formula, source, longitudinal speed of sound [m/s]
Ti3SiC2 (312 MAX phase), lab-measured, 9100
"Mo (Im-3m, bcc, 298 K)", lab-measured, 6370
"CaMgSi2O6 (diopside, isotropic Voigt-Reuss-Hill average from single-crystal elastic constants)", lab-measured, 7700